Q: What formation enthalpy has been measured for PtS (cooperite)?
A: -81.6 kJ/mol.

Q: What formation enthalpy has been measured for CoCl2 (298.15 K)?
A: -312.75 kJ/mol.

Task: give the experimental result for Na2SO4(H2O)10 (P21/c, 298 K).
Answer: formation enthalpy -4323 kJ/mol

Q: What formation enthalpy has been measured for LiH (Fm-3m, rock-salt, 298 K)?
A: -89.3 kJ/mol.

Q: What formation enthalpy has been measured for CaTiSiO5 (sphene, 298.15 K)?
A: -2596.6 kJ/mol.

Task: give the experimental result for Fe3O4 (Fd-3m, magnetite, 298 K).
Answer: formation enthalpy -1118 kJ/mol

Q: What formation enthalpy has been measured for MnTiO3 (298 K)?
A: -1354 kJ/mol.

Q: What formation enthalpy has been measured for KCl (sylvite, 298.15 K)?
A: -436.47 kJ/mol.